Experimental results

## W (at 9000 nm, polished)
Experimental results
reflectance: 95 %

## Ir (at 1060 nm)
Experimental results
reflectance: 80 %

## V (at 1500 nm, vacuum arc-melted, polished, rms roughness 0.17 um, 298 K)
Experimental results
reflectance: 78.3 %

## Cu3AsS4 (Pmn21, at 580 nm, enargite, R2, maximum, polarised)
Experimental results
reflectance: 26.6 %